Measurements on Si (for Ge) yield an activation energy of diffusion of 4.7 eV. By experiment, one obtains for AgCl (for Cl, 573 to 673 K) an activation energy of diffusion of 1.6 eV. By experiment, one obtains for Ti (β, single-exponential fit, approximate, for Ti, 1173 to 1813 K) an activation energy of diffusion of 1.5 eV. By experiment, one obtains for Si (positive-vacancy component, scales with p/ni, for Ga) an activation energy of diffusion of 3.9 eV.